Reported measurements

Task: give the experimental result for Mo (polycrystal, mean desorption energy from Arrhenius fit of surface lifetime, per adatom, for Li, 930 to 1330 K).
Answer: heat of adsorption 3.14 eV

Q: What heat of adsorption has been measured for Ni ((100) face, for Na)?
A: 2.7 eV.